Measured properties

- ZnTm2S4 (olivine type): unit cell (experimental) b = 7.75 Å
- Rb2Ag2GeS4 (monoclinic): unit cell (experimental) b = 22.11 Å
- Mn5Si3 (polycrystal): unit cell (experimental) a = 6.91 Å, c = 4.81 Å
- Ce2Pd3Ge5 (powder, U2Co3Si5 type): unit cell (experimental) a = 10.15 Å, b = 12.13 Å, c = 6.16 Å
- Ag0.50Er3GeS7 (hexagonal): unit cell (experimental) a = 9.69 Å, c = 5.83 Å
- NbN1.031 (Fm-3m, polycrystal, delta, B1 (rock-salt)): unit cell (experimental) a = 4.38 Å
- MgPt(CN)4(H2O)7: unit cell (experimental) a = 14.6 Å, c = 6.27 Å
- ThC: unit cell (experimental) a = 5.34 Å
- Ge4S6Br4 (triclinic): unit cell (experimental) c = 10.1 Å
- CsCuCl3 (β, hexagonal, 293 K): unit cell (experimental) a = 7.22 Å, c = 18.18 Å
- CeRh (CrB type): unit cell (experimental) a = 3.85 Å
- ZnWO4: unit cell (experimental) a = 4.69 Å, b = 5.72 Å, c = 4.93 Å
- Na1.34K1.58Mg1.10Fe0.02Al5.04Si30.93O72(H2O)18.66 (ferrierite, natural sample, analysed composition): unit cell (experimental) a = 19.18 Å, b = 14.14 Å, c = 7.51 Å
- NaCu2(SO4)2(OH)(H2O) (natrochalcite): unit cell (experimental) a = 8.81 Å, b = 6.19 Å, c = 7.51 Å
- ZrMgMo3O12 (powder, orthorhombic, 298 K): unit cell (experimental) a = 9.57 Å, b = 9.49 Å, c = 13.17 Å
- NaSrPO4 (NaBaPO4 type): unit cell (experimental) a = 9.27 Å, c = 7.95 Å